Hg₂TeBr₃ has a 2.03 eV bandgap.

BaHgSnS₄ is a semiconductor. Its bandgap is around 2.77 eV.

The conduction band of BaHgGeSe₄ lies 2.49 eV above its valence band.

Elemental mercury is a metallic conductor, and has no bandgap.